Measured properties

As measured, Si (hole trap H2, p-type, Nb implanted, for Nb) is found to have a defect level above the valence band of 0.57 eV.